[experimental] Si (acceptor, (-/0), for VO complex (vacancy-oxygen)): defect level below the conduction band = 0.17 eV